Values from experiment

TiO2 (P42/mnm, rutile, along c, 298 K) | measured | electronic permittivity 8.4
PbTe (cubic, 300 K) | measured | electronic permittivity 33
LiF (squared refractive index extrapolated from visible to infinite wavelength) | measured | electronic permittivity 1.9
Te (wavelength 7-20 um, along c) | measured | electronic permittivity 36
Hg0.7Cd0.3Te (77 K) | measured | electronic permittivity 12
Pb0.25Sn0.75Te (Fm-3m, 6.5e+20 carriers per cm³, NaCl type, p-type, Drude fit, 77 K) | measured | electronic permittivity 38
GaAs (from static permittivity and phonon energies via Lyddane-Sachs-Teller relation, 300 K) | measured | electronic permittivity 11
AlP | measured | electronic permittivity 7.6
ZnTe (F-43m, zincblende) | measured | electronic permittivity 6.8
C70 (film, fullerite, optical n squared extrapolated to zero frequency) | measured | electronic permittivity 3.9
ZnO (from n squared) | measured | electronic permittivity 4
Hg0.91Mn0.09Te (192 K) | measured | electronic permittivity 13
Ga0.3In0.7Sb (polycrystal, 300 K) | measured | electronic permittivity 15
GaP (300 K) | measured | electronic permittivity 9.1
RbCl (Fm-3m, rock-salt, 80 K) | measured | electronic permittivity 2.2
CdTe (80 K) | measured | electronic permittivity 7.2